Experimental results

## SiO2 (stishovite, 298 K)
Experimental results
heat capacity: 10.27 cal/(mol K)

## Tb
Experimental results
heat capacity: 6.81 cal/(mol K)

## Na2SO3 (298 K)
Experimental results
heat capacity: 28.7 cal/(mol K)

## Pb3(PO4)2 (298 K)
Experimental results
heat capacity: 61.25 cal/(mol K)

## Y (298 K)
Experimental results
heat capacity: 6.5 cal/(mol K)